The band gap in MgSe amounts to about 4.05 eV.

Rb₂Ag₂GeSe₄ is a semiconductor with a band gap of approximately 1.83 eV.